formula	ordered moment (measured) [μB]
CeRu2Ge2 (for Ce, along c)	1.98
TbFeO3 (Pnma, for Tb, 1.5 K)	8.6
Cu2MnSn (Heusler, for Mn)	4.1
Nd2Fe17N2.4 (weighted average over sites, for Fe, 295 K)	1.55
TbCo3B2 (for Tb, 18 K)	5.4
Fe3O4 (powder, A (tetrahedral) site, room temperature uncertain, for Fe, 298 K)	4
Fe2.5Cr0.5Al0.5Si0.5 (Fm-3m, powder, DO3, Cr on B and D sites, antiparallel to Fe, nominal composition, for Cr, 10 K)	1.69
Ce3Co11B4 (P6/mmm, 2c site, for Co, 20 K)	1.4
LaCo12B6 (R-3m, 18g site, conical structure, for Co, 2 K)	0.55
DyMn2Ge2 (for Dy)	10.2
NdNi4B (Imma, orthorhombic, for Nd, 1.6 K)	3.1
Nd0.45Y0.55MnO3 (c component of cycloid only, for Mn, along c, 2 K)	2.1
Ni2MnGa (Fm-3m, L2_1 austenite, for Mn)	3.84
UPd2Al3 (hexagonal, for U)	0.85
Gd2Ti2O7 (Fd-3m, pyrochlore, less ordered Gd sublattice (1/4 of sites), 4-k model, for Gd, 0.25 K)	1.9
PrBa2Cu4O8 (powder, saturation, for Pr, along c)	0.61
Cr2As (P4/nmm, Cu2Sb type, M(II) site, for Cr)	1.34
Mn (γ (f.c. tetragonal, c/a < 1), for Mn)	2.4
NdCo2.5Fe1.5B (2c site, for Co, 2 K)	1.5
TmTiO3 (polycrystal, for Tm)	6
LaVO3 (C-type antiferromagnetic phase, approximate, for V)	1.3
Fe0.47Rh0.53 (Pm-3m, CsCl (B2), ferromagnetic state just above the antiferromagnetic-ferromagnetic transition, for Rh)	0.62
YbFe2Si2 (for Yb)	2
TbMn2Ge2 (for Tb)	7.8